## Pt (recommended values, high purity, RRR about 1000, 1200 K)
Measured results
thermal conductivity: 82 W/(m K)

## SiC (ceramic, alpha, sintered, >98 wt% SiC, bulk density 3.14-3.18 g/cm3, 298 K)
Measured results
thermal conductivity: 87 W/(m K)

## Al2O3 (alumina of density 3800 kg/m3, not fully dense, 293 K)
Measured results
thermal conductivity: 29 W/(m K)

## UO2 (ceramic, sintered, 300 K)
Measured results
thermal conductivity: 8.2 W/(m K)

## Li (83 K)
Measured results
thermal conductivity: 88 W/(m K)

## Y3Al5O12 (garnet, 1273 K)
Measured results
thermal conductivity: 3 W/(m K)

## U (673 K)
Measured results
thermal conductivity: 30 W/(m K)

## ThO2 (polycrystal, hot pressed, 422 K)
Measured results
thermal conductivity: 13 W/(m K)

## In (194 K)
Measured results
thermal conductivity: 100 W/(m K)

## CrB2
Measured results
thermal conductivity: 31 W/(m K)

## Pb (Fm-3m, fcc, 273 K)
Measured results
thermal conductivity: 35 W/(m K)

## Al2O3 (ceramic, alpha, 1073 K)
Measured results
thermal conductivity: 7 W/(m K)

## Ni3Al (polycrystal, annealed, residual resistivity 1.54 uohm cm, 300 K)
Measured results
thermal conductivity: 29 W/(m K)

## Ti (600 K)
Measured results
thermal conductivity: 19 W/(m K)

## ZrO2 (1588 K)
Measured results
thermal conductivity: 3 W/(m K)

## K (at STP)
Measured results
thermal conductivity: 99 W/(m K)